Au0.265Pd0.735 (40 wt% Au, 273 K) by measurement -> resistivity 25 μΩ cm